Experimental results

UO2Cl2(H2O) (at 589 nm, least principal value) | experimental | refractive index 1.7
KH2PO4 (least principal value) | experimental | refractive index 1.5
Y3Al5O12 (at 585.2 nm, garnet, 298 K) | experimental | refractive index 1.8
SiO2 (at 589 nm, low-temperature cristobalite (tetragonal), in the basal plane) | experimental | refractive index 1.5
K2Ca(CO3)2 (at 589 nm, bütschliite, in the basal plane) | experimental | refractive index 1.6
MgCl2 (at 589 nm, in the basal plane) | experimental | refractive index 1.7
Gd3Sc2Ga3O12 (Ia-3d, at 1060 nm, garnet, Cr,Nd-doped) | experimental | refractive index 1.9
Na2Ca8(SiO3)3Si2O7(OH)6(H2O)8 (at 589 nm, jennite, least principal value) | experimental | refractive index 1.6